Measured properties

Task: give the experimental result for UO3 (gamma, 298 K).
Answer: heat capacity 81.67 J/(mol K)